Reported measurements

Q: What thermal conductivity has been measured for Cu0.706Zn0.294 (573 K)?
A: 148 W/(m K).